Measured properties

| compound | Schottky barrier for electrons [eV], measured |
|---|---|
| SiC (P63mc, (0001) face, 4H, as deposited, with Au) | 1.73 |